{"formula": "C (at 400 nm, graphite, in the basal plane, 298 K)", "source": "experimental", "extinction coefficient": 1.2236}
{"formula": "Si (amorphous, at 488 nm, 298 K)", "source": "experimental", "extinction coefficient": 1.2}
{"formula": "InP (at 91.8 nm)", "source": "experimental", "extinction coefficient": 0.765}
{"formula": "Ag (at 589 nm, bulk metal surface in vacuum)", "source": "experimental", "extinction coefficient": 3.67}